composition, source, saturation magnetisation [T]
Er1.3Gd0.95Tb0.75Fe4.5Al0.5O12 (film), experimental, 0.0181
Co90Fe10, experimental, 2.011
Sm0.55Tb0.45FeO3 (orthorhombically distorted perovskite), experimental, 0.0101
"Yb2Co17 (P63/mmc, Th2Ni17 type, 4.2 K)", experimental, 0.99
"NiFe2O4 (inverse spinel, 298 K)", experimental, 0.34
"FePt (P4/mmm, film, L1_0, (110) film, about 80% chemically ordered, measured along [001] easy axis)", experimental, 1.357
La0.70Sr0.30MnO3 (rhombohedral), experimental, 0.705
"Ni0.81Fe0.19 (film, electroplated Permalloy)", experimental, 1